Laboratory data

- RbBe2F5: melting point (measured) 464 °C
- LiPF6 (endothermic peak on heating, in equal-mass mixture with Li0.5CoO2, argon): melting point (measured) 195 °C
- Te: melting point (measured) 455 °C
- PbBi4S7 (incongruent): melting point (measured) 730 °C
- ZnO: melting point (measured) 1973 °C
- BeB2 (hexagonal): melting point (measured) 1970 °C
- TiCo2 (Fd-3m, C15 (MgCu2 type), incongruent): melting point (measured) 1235 °C
- Sc(NO3)3: melting point (measured) 150 °C
- TiO2 (in air): melting point (measured) 1845 °C
- Pb3P2S8 (congruent): melting point (measured) 655 °C
- Mg (fiber): melting point (measured) 648 °C
- CsAlCl4 (congruent): melting point (measured) 378 °C
- CdF2 (cubic): melting point (measured) 1075 °C
- BaBi8B2O16 (incongruent): melting point (measured) 725 °C
- HF (solid): melting point (measured) -85 °C
- Pb3Te5I8 (incongruent): melting point (measured) 385 °C